composition, source, unit cell
"PbTiO3 (P4mm, tetragonal perovskite)", experimental, "a = 3.899 Å, c = 4.153 Å"
"EuRu4As12 (Im-3, filled skutterudite)", experimental, a = 8.512 Å
"Ca3N2 (β, pseudo-hexagonal cell, low-temperature modification, 573 K)", experimental, "a = 3.55 Å, c = 4.11 Å"
"CeTiO3 (orthorhombic perovskite, 298 K)", experimental, c = 7.801 Å
"BiFeO3 (R3c, rhombohedral perovskite, 298 K)", experimental, "a = 5.581 Å, c = 13.876 Å"
BiTaO4 (powder), experimental, "a = 5.639 Å, b = 11.776 Å, c = 4.963 Å"
"Cu0.706Zn0.294 (polycrystal, 30 wt% Zn, after ECAP and 95% rolling)", experimental, a = 3.679 Å
"HfNiSn (F-43m, half-Heusler, MgAgAs type)", experimental, a = 6.08 Å
"Ca5(PO4)3F (P63/m, fluorapatite, natural crystal, 0.41% Cl and 1.43% rare earths)", experimental, a = 9.391 Å
"BaCuO2 (Im-3m, cubic)", experimental, a = 18.27 Å
Al5SiN5O2 (12H), experimental, "a = 3.032 Å, c = 32.815 Å"
Ca12Al2Si18O51(H2O)18 (tacharanite), experimental, "a = 17.07 Å, b = 3.65 Å, c = 27.9 Å"
"PtTe (P63/mmc, NiAs type)", experimental, "a = 4.138 Å, c = 5.461 Å"
"BaPtP (P213, SrSi2-type derivative)", experimental, a = 6.533 Å
"Mn3Ge (P63/mmc, hexagonal DO19)", experimental, "a = 5.36 Å, c = 4.32 Å"
"Pb3SO6 (β, monoclinic)", experimental, b = 5.771 Å
AgI (hexagonal), experimental, "a = 4.589 Å, c = 7.509 Å"
V2AlC (211 MAX phase), experimental, "a = 2.91 Å, c = 13.1 Å"
"SiC (wurtzite, 298 K)", experimental, a = 3.08 Å
Bi2Sr2CuO6, experimental, "a = 5.36 Å, b = 5.37 Å, c = 24.62 Å"
BrF5, experimental, "a = 6.442 Å, b = 7.245 Å, c = 7.846 Å"
"Pu (δ', tI2, above 450 °C)", experimental, "a = 3.326 Å, c = 4.463 Å"
"NiO (R-3m, low-temperature rhombohedral)", experimental, "a = 2.954 Å, c = 7.236 Å"
Cu2S (orthorhombic), experimental, "a = 11.9 Å, b = 27.3 Å, c = 13.5 Å"